By experiment, one obtains for NiO (ceramic, 11.5% porosity, 500 K) a thermal conductivity of 10 W/(m K).
Measurements on Rh (400 K) yield a thermal conductivity of 146 W/(m K).
By experiment, one obtains for SiO2 (amorphous, 100 K) a thermal conductivity of 0.69 W/(m K).
By experiment, one obtains for LaSi2 (approximate, 293 K) a thermal conductivity of 11 W/(m K).
By experiment, one obtains for TaN (ε, hexagonal) a thermal conductivity of 9.54 W/(m K).
Measurements on Mo (400 K) yield a thermal conductivity of 139 W/(m K).
Measurements on Bi2Te3 (ceramic, doped thermoelectric material, sintered, 300 K) yield a thermal conductivity of 2 W/(m K).
Measurements on La2Zr2O7 (ceramic, average over the temperature range, slight radiation contribution above 900 °C, 473 to 1773 K) yield a thermal conductivity of 1.8 W/(m K).
By experiment, one obtains for Al (873 K) a thermal conductivity of 210 W/(m K).
Measurements on KH2PO4 (along c, 428 K) yield a thermal conductivity of 1.3 W/(m K).
Measurements on Lu (along c, 77 K) yield a thermal conductivity of 28 W/(m K).
Measurements on Sn (solid metal) yield a thermal conductivity of 62.2 W/(m K).